Measured properties

composition	hole mobility (experimental) [m²/(V s)]
Pb0.93Sn0.07Se (Fm-3m, NaCl type, 77 K)	3
HgTe (intrinsic, 300 K)	0.016
Ge (77 K)	4
Ge (approximate value, 300 K)	0.2